Values from experiment

According to lab measurements, NaAlSi3O8 (albite, along b) has a linear thermal expansion coefficient of 4 10⁻⁶/K.
In the laboratory, Si (Fd-3m, diamond cubic, 273 to 373 K) shows a linear thermal expansion coefficient of 3.1 10⁻⁶/K.
In the laboratory, Pu (γ, orthorhombic, high-temperature phase, true measurement temperature unclear) shows a linear thermal expansion coefficient of 34.7 10⁻⁶/K.
In the laboratory, Ni (273 to 373 K) shows a linear thermal expansion coefficient of 12.5 10⁻⁶/K.
In the laboratory, HfW2O8 (ceramic, cubic, mean across alpha-beta transition, 298 to 873 K) shows a linear thermal expansion coefficient of -11.46 10⁻⁶/K.
In the laboratory, Zn (P63/mmc, hcp, along c, 293 K) shows a linear thermal expansion coefficient of 63.9 10⁻⁶/K.
In the laboratory, Cu (polycrystal, oxygen-free copper, 99.9%, typical wrought, 293 to 573 K) shows a linear thermal expansion coefficient of 17.7 10⁻⁶/K.
In the laboratory, CdIn2S4 (Fd-3m, spinel, 298 K) shows a linear thermal expansion coefficient of 8.4 10⁻⁶/K.
According to lab measurements, HfC (298 to 2773 K) has a linear thermal expansion coefficient of 8.8 10⁻⁶/K.
In the laboratory, AgCl shows a linear thermal expansion coefficient of 33.1 10⁻⁶/K.
According to lab measurements, TiC (300 to 1300 K) has a linear thermal expansion coefficient of 7.95 10⁻⁶/K.
According to lab measurements, WSi2 has a linear thermal expansion coefficient of 7.8 10⁻⁶/K.
According to lab measurements, Zn2SiO4 (298 to 773 K) has a linear thermal expansion coefficient of 2.95 10⁻⁶/K.
In the laboratory, Si3N4 (ceramic, sintered) shows a linear thermal expansion coefficient of 3.29 10⁻⁶/K.
According to lab measurements, C (diamond, 298 K) has a linear thermal expansion coefficient of 1.05 10⁻⁶/K.
In the laboratory, AgCl0.5Br0.5 (cubic) shows a linear thermal expansion coefficient of 33 10⁻⁶/K.
According to lab measurements, HBr (Fm-3m, I, 130 K) has a linear thermal expansion coefficient of 225 10⁻⁶/K.
According to lab measurements, Be (hexagonal, in the basal plane, 298 K) has a linear thermal expansion coefficient of 12.1 10⁻⁶/K.
In the laboratory, Sr2MgMoO6 (perovskite, oxygen-deficient, in 5% H2-N2, 573 to 1203 K) shows a linear thermal expansion coefficient of 12.7 10⁻⁶/K.
According to lab measurements, PbF2 (298 K) has a linear thermal expansion coefficient of 29 10⁻⁶/K.
In the laboratory, BN (hexagonal) shows a linear thermal expansion coefficient of 3.8 10⁻⁶/K.
According to lab measurements, BN (P63/mmc, hexagonal (graphite-like), along c, 300 K) has a linear thermal expansion coefficient of 38 10⁻⁶/K.
According to lab measurements, Rh has a linear thermal expansion coefficient of 8.4 10⁻⁶/K.
According to lab measurements, CaSO4(H2O)2 (gypsum, principal value perpendicular to b, along principal axis 3, 298 to 373 K) has a linear thermal expansion coefficient of 29 10⁻⁶/K.
According to lab measurements, U (α, along b, 298 to 373 K) has a linear thermal expansion coefficient of -0.68 10⁻⁶/K.
According to lab measurements, Al2O3 (alumina) has a linear thermal expansion coefficient of 7.6 10⁻⁶/K.
According to lab measurements, Cd (along a, 200 K) has a linear thermal expansion coefficient of 16.5 10⁻⁶/K.
In the laboratory, Be (P63/mmc, HCP, 298 K) shows a linear thermal expansion coefficient of 11.3 10⁻⁶/K.
In the laboratory, W (373 K) shows a linear thermal expansion coefficient of 4.3 10⁻⁶/K.
In the laboratory, CuBr (F-43m, zincblende, 298 K) shows a linear thermal expansion coefficient of 19 10⁻⁶/K.
In the laboratory, CaHfO3 (orthorhombic, 373 to 873 K) shows a linear thermal expansion coefficient of 3.6 10⁻⁶/K.
According to lab measurements, SiO2 (amorphous, approximate value, 298 K) has a linear thermal expansion coefficient of 0.7 10⁻⁶/K.